[experimental] MnI2 (298 K): formation enthalpy = -243 kJ/mol
[experimental] CaAl12O19 (hibonite, 298 K): formation enthalpy = -10700 kJ/mol